{"formula": "LiNbO3 (at 546 nm, effective linear coefficient r_c)", "source": "measured", "Pockels coefficient [pm/V]": 17}
{"formula": "LiNbO3 (at 633 nm, 3m, r33, unclamped (low frequency))", "source": "measured", "Pockels coefficient [pm/V]": 32.2}
{"formula": "LiNbO3 (r13)", "source": "measured", "Pockels coefficient [pm/V]": 8}
{"formula": "Pb3MgNb2O9 (at 630 nm, field-induced tetragonal 4mm, r13, linearised, bias above 4 kV/cm along [001], 298 K)", "source": "measured", "Pockels coefficient [pm/V]": 8.2}
{"formula": "ZnS (at 3390 nm, hexagonal (6mm), r33, clamped)", "source": "measured", "Pockels coefficient [pm/V]": 1.7}
{"formula": "SiO2 (at 633 nm, α-quartz, r11, adiabatic, about 10 kHz)", "source": "measured", "Pockels coefficient [pm/V]": 0.48}
{"formula": "LiTaO3 (at 633 nm, r51, clamped (high frequency))", "source": "measured", "Pockels coefficient [pm/V]": 20}
{"formula": "Ba5.37Na0.66Nb8.88Ti1.05O30 (tetragonal, r33, 298 K)", "source": "measured", "Pockels coefficient [pm/V]": 92}
{"formula": "CuGaS2 (I-42d, at 632.8 nm, chalcopyrite, r41, clamped)", "source": "measured", "Pockels coefficient [pm/V]": 1.76}
{"formula": "GaP (r41, unclamped (low frequency), wavelength 550-1300 nm)", "source": "measured", "Pockels coefficient [pm/V]": -1}
{"formula": "Sn2P2S6 (at 633 nm, monoclinic, r131, clamped, uncertainty 8, 298 K)", "source": "measured", "Pockels coefficient [pm/V]": 11}
{"formula": "KH2PO4 (tetragonal, point group -42m, r63, unclamped, magnitude (sign negative))", "source": "measured", "Pockels coefficient [pm/V]": 9.37}